As measured, Si2N2O (Cmc21, sinoite) is found to have a density of 2.8 g/cm³.